The valence and conduction bands of BeAl2O4 are separated by about 9.0 eV. Al0.25Ga0.25In0.5P possesses a band gap of 2.25 eV.